Reported measurements

Q: What density has been measured for CaV4O10(H2O)5 (P-1, melanovanadite, calculated from X-ray cell)?
A: 2.53 g/cm³.